compound, source, bulk modulus [GPa]
"Rh (Fm-3m, fcc)", lab-measured, 270
Na (4 K), lab-measured, 7.34
"CuMoO4 (P-1, powder, α, third-order Birch-Murnaghan fit, B0' = 5.1)", lab-measured, 62
"AgCl (Fm-3m, rock salt, adiabatic, from single-crystal elastic constants, 295 K)", lab-measured, 43.41